{"formula": "(UO2)6(OH)10(SO4)(H2O)12 (at 589 nm, uranopilite, greatest principal value)", "source": "experimental", "refractive index": 1.63}
{"formula": "Na0.85Ca0.15Al1.15Si2.85O8 (at 589 nm, oligoclase, greatest principal value)", "source": "experimental", "refractive index": 1.544}
{"formula": "KAlSi3O8 (P-1, at 589 nm, microcline, fully ordered, least principal value)", "source": "experimental", "refractive index": 1.518}
{"formula": "BeAl2O4 (Pnma, at 700 nm, chrysoberyl, Cr-doped (alexandrite), greatest principal value)", "source": "experimental", "refractive index": 1.7436}
{"formula": "NaCl (at 486.1 nm, rock salt)", "source": "experimental", "refractive index": 1.5534}
{"formula": "K2Cu(SO4)2(H2O)6 (P21/c, at 589 nm, cyanochroite, least principal value)", "source": "experimental", "refractive index": 1.4836}
{"formula": "C (Fd-3m, at 546 nm, diamond)", "source": "experimental", "refractive index": 2.421}
{"formula": "CaCO3 (R-3c, at 580 nm, calcite, in the basal plane)", "source": "experimental", "refractive index": 1.658}
{"formula": "CeO2 (film, evaporated film, representative value)", "source": "experimental", "refractive index": 2.3}
{"formula": "Gd2GeO5 (at 589 nm, least principal value)", "source": "experimental", "refractive index": 1.92}
{"formula": "KMg3AlSi3O10F2 (Cm, at 589 nm, fluorphlogopite, least principal value)", "source": "experimental", "refractive index": 1.522}
{"formula": "CaCO3(H2O)6 (at 589 nm, monoclinic, least principal value)", "source": "experimental", "refractive index": 1.46}
{"formula": "Ca3Mn(SO4)2(OH)6(H2O)3 (P-62c, at 589 nm, despujolsite, in the basal plane)", "source": "experimental", "refractive index": 1.656}
{"formula": "La(OH)3 (at 589 nm, only one index listed)", "source": "experimental", "refractive index": 1.76}
{"formula": "Mg2B2O5(H2O) (at 589 nm, ascharite, middle principal value)", "source": "experimental", "refractive index": 1.646}
{"formula": "CuAlSe2 (at 1500 nm, along c)", "source": "experimental", "refractive index": 2.4852}